Values from experiment

Task: give the experimental result for Fe2O3 (γ, defect spinel).
Answer: unit cell a = 8.33 Å

Q: What unit cell has been measured for TbMnO3 (orthorhombic perovskite, from nitrate solution, oxygen content not analysed)?
A: a = 5.297 Å, b = 5.831 Å, c = 7.403 Å.

Task: give the experimental result for RbInSnSe4 (monoclinic).
Answer: unit cell a = 7.81 Å, b = 12.653 Å, c = 18.706 Å

Q: What unit cell has been measured for LiH (cubic)?
A: a = 4.086 Å.

Q: What unit cell has been measured for Ca3TiCo(GeO4)3 (Ia-3d, garnet)?
A: a = 12.356 Å.

Task: give the experimental result for MgLiAs (C1 type (fluorite-like)).
Answer: unit cell a = 6.21 Å

Q: What unit cell has been measured for Ni60.7Sn39.3 (P63/mmc, InNi2 type, Ni3Sn2 HT, composition from EDX/WDS, annealed at 700 °C, in multiphase sample)?
A: a = 4.134 Å, c = 5.206 Å.

Task: give the experimental result for Ti0.220Co0.242Ga0.538 (298 K).
Answer: unit cell a = 11.86 Å

Task: give the experimental result for La2Rh7 (P63/mmc, Ce2Ni7 type).
Answer: unit cell a = 5.296 Å, c = 26.13 Å

Task: give the experimental result for Sr(OH)I (PbCl2 type (C23)).
Answer: unit cell a = 7.724 Å, b = 4.245 Å, c = 10.729 Å

Q: What unit cell has been measured for MnTe2 (Pa-3, pyrite)?
A: a = 6.954 Å.

Task: give the experimental result for Ar (P63/mmc, hcp, below -189.40 C).
Answer: unit cell a = 3.76 Å, c = 6.141 Å

Q: What unit cell has been measured for Sr(Ca0.5Re0.5)O3 (perovskite type, orthorhombic)?
A: a = 5.76 Å, b = 8.21 Å, c = 5.85 Å.

Task: give the experimental result for Ge5Bi2Te8 (trigonal).
Answer: unit cell a = 4.238 Å, c = 27.89 Å

Q: What unit cell has been measured for KNbWO6 (Fd-3m, powder)?
A: a = 10.363 Å.

Q: What unit cell has been measured for Al(H2O)6RuCl6(H2O)4 (monoclinic)?
A: a = 10.492 Å, b = 11.415 Å, c = 7.069 Å.